Measured properties

## Hg0.78Cd0.22Te (300 K)
Experimental results
linear thermal expansion coefficient: 5.1 10⁻⁶/K

## Zn4Sb3 (β, 298 K)
Experimental results
linear thermal expansion coefficient: 19.3 10⁻⁶/K

## Sc2O3 (ceramic, 873 K)
Experimental results
linear thermal expansion coefficient: 7.74 10⁻⁶/K

## Si (Fd-3m, diamond structure, 200 K)
Experimental results
linear thermal expansion coefficient: 1.44 10⁻⁶/K

## LiNbO3 (along c)
Experimental results
linear thermal expansion coefficient: 7.5 10⁻⁶/K

## Be (700 K)
Experimental results
linear thermal expansion coefficient: 17.8 10⁻⁶/K

## Sc5Si3 (723 to 1173 K)
Experimental results
linear thermal expansion coefficient: 10.7 10⁻⁶/K

## Pd (mean from room temperature to between 100 and 390 C)
Experimental results
linear thermal expansion coefficient: 11.7 10⁻⁶/K